## K2BaSnS4 (trigonal, calculated from X-ray cell, 153 K)
Experimental results
density: 3.3 g/cm³

## SiC (moissonite)
Experimental results
density: 3.2 g/cm³